Laboratory data

SbI3 (298 K) | experimental | standard entropy 52 cal/(mol K)
BaSiO3 (298 K) | experimental | standard entropy 27 cal/(mol K)
InI (298 K) | experimental | standard entropy 31 cal/(mol K)
SiO2 (low-tridymite, 298 K) | experimental | standard entropy 10 cal/(mol K)
As2O3 (arsenolite, 298 K) | experimental | standard entropy 26 cal/(mol K)
KAl3Si3O10(OH)2 (muscovite, 298 K) | experimental | standard entropy 70 cal/(mol K)
AlNH4(SO4)2 (298 K) | experimental | standard entropy 52 cal/(mol K)
MnCl2 (R-3m, CdCl2 type, 298 K) | experimental | standard entropy 28 cal/(mol K)
KAlSi3O8 (C2/m, sanidine, 298.15 K) | experimental | standard entropy 57 cal/(mol K)
Fe3O4 (magnetite, 298 K) | experimental | standard entropy 36 cal/(mol K)
SnBr4 (298 K) | experimental | standard entropy 63 cal/(mol K)
AgCl (298 K) | experimental | standard entropy 23 cal/(mol K)
BaI2 (298 K) | experimental | standard entropy 39 cal/(mol K)
Er (298 K) | experimental | standard entropy 17 cal/(mol K)
PuO2 (242Pu isotope, 298.15 K) | experimental | standard entropy 16 cal/(mol K)
BN (α, 298 K) | experimental | standard entropy 3.7 cal/(mol K)
InN (298.15 K) | experimental | standard entropy 10 cal/(mol K)
InS (298 K) | experimental | standard entropy 16 cal/(mol K)
NiCl2 (298.16 K) | experimental | standard entropy 23 cal/(mol K)
Fe2TiO4 (ulvöspinel, inverse spinel, 298 K) | experimental | standard entropy 40 cal/(mol K)
KAlSiO4 (kaliophillite, 298.15 K) | experimental | standard entropy 32 cal/(mol K)
BaMoO4 (298 K) | experimental | standard entropy 35 cal/(mol K)
HgTe (298 K) | experimental | standard entropy 26 cal/(mol K)
RbI3 (298 K) | experimental | standard entropy 54 cal/(mol K)